Laboratory data

[experimental] Fe (polycrystal, α, random orientation): Young's modulus = 209.86 GPa
[experimental] Si (Fd-3m): Young's modulus = 165 GPa
[experimental] C (polycrystal, graphite, 95% dense): Young's modulus = 9 GPa
[experimental] Be (polycrystal, hot-pressed industrial grade): Young's modulus = 289.6 GPa
[experimental] Al2O3 (whisker, along its axis): Young's modulus = 427 GPa
[experimental] Cr: Young's modulus = 265 GPa
[experimental] Au (polycrystal, 873 K): Young's modulus = 60.95 GPa
[experimental] U (α, maximum over directions, along in (100) plane, 38° from [001]): Young's modulus = 288.32 GPa
[experimental] ZnSnAs2: Young's modulus = 98 GPa
[experimental] Al2O3 (R-3c, sapphire, along 60 deg from c): Young's modulus = 345 GPa
[experimental] Si3N4 (amorphous, film, LPCVD): Young's modulus = 288 GPa
[experimental] Re (298 K): Young's modulus = 462 GPa